Measured properties

| compound | melting point [°C], measured |
|---|---|
| Mn (rounded to nearest 10 C) | 1240 |
| CdSe (approximate) | 1300 |
| CsNH2 (tetragonal) | 262 |
| Ca5(PO4)3(OH) (P63/m, hydroxyapatite) | 1660 |
| SnS0.5Se0.5 (minimum of solid solution series) | 853 |
| Cl (solid) | -100 |
| Pb5O4(SO4) | 895 |
| NaB5O8(H2O)5 | 117 |
| FeS | 1200 |
| UO2 (ceramic) | 2860 |
| Sc2O3 (cubic) | 2390 |
| CsReO4 | 616 |
| KCr(SO4)2(H2O)12 (with colour change to green) | 89 |
| Cu3Ge (incongruent) | 700 |
| CaMoO4 (I41/a) | 1430 |
| CaHCl (PbFCl type) | 700 |